Measurements on TlBa2CuO5 (tetragonal Tl-1201) yield a superconducting temperature of 25 K.

By experiment, one obtains for La1.8Ba0.2CuO4 a superconducting temperature of 30 K.

Measurements on Tl2Ba2Ca2Cu3O10 (approximate, ideal formula) yield a superconducting temperature of 120 K.

By experiment, one obtains for CMo0.75Ta0.25 (Fm-3m, B1) a superconducting temperature of 8.5 K.

Measurements on Nb3Ge (Pm-3n, A15, quenched material) yield a superconducting temperature of 17 K.

Measurements on Mo0.7Re0.3 (Im-3m, bcc) yield a superconducting temperature of 10.8 K.

Measurements on Hf yield a superconducting temperature of 0.1 K.

Measurements on HgBa2Ca4Cu5O12 (Hg-1245, outer CuO2 planes, O12+delta) yield a superconducting temperature of 108 K.

Measurements on V3Ge (Pm-3n, A15) yield a superconducting temperature of 6.8 K.

Measurements on Mo yield a superconducting temperature of 0.93 K.

Measurements on Tl2Ba2Ca2Cu3O10 (Tl-2223, highest reported, optimized doping, nominal oxygen content) yield a superconducting temperature of 128 K.

By experiment, one obtains for La2Rh3Si5 (oI40) a superconducting temperature of 4.45 K.

Measurements on HgMg3 (Na3As type, hP8) yield a superconducting temperature of 0.17 K.

Measurements on YBa2Cu4O8 (maximum, at optimal oxidation) yield a superconducting temperature of 80 K.

Measurements on Re (P63/mmc, hcp) yield a superconducting temperature of 1.698 K.

By experiment, one obtains for (Bi0.85Pb0.15)2Sr2Ca2Cu3O10 (Bi-2223, optimum doping, oxygen content slightly off stoichiometric) a superconducting temperature of 110 K.